Measured properties

Q: What density has been measured for FeBr2 (hexagonal crystals, 298 K)?
A: 4.636 g/cm³.